Values from experiment

formula, source, Young's modulus [GPa]
"BeO (whisker, along its axis)", measured, 410
"Cd (polycrystal, drawn)", measured, 60